Experimental results

When BaYb0.5Nb0.5O3 (tetragonal perovskite, cell of 8 formula units) is measured, the unit cell is c = 8.37 Å.
Researchers measured AlN (hexagonal) and found that its unit cell is a = 3.11 Å, c = 4.98 Å.